Experimental results

Task: give the experimental result for SiC (6H).
Answer: hole mobility 75 cm²/(V s)

Task: give the experimental result for B (heavy holes, 300 K).
Answer: hole mobility 2 cm²/(V s)

Task: give the experimental result for InSb.
Answer: hole mobility 780 cm²/(V s)

Task: give the experimental result for ZnSe (film, p-type, N-doped, 2.20e17 cm-3 holes at 293 K, Hall, 77 K).
Answer: hole mobility 147.1 cm²/(V s)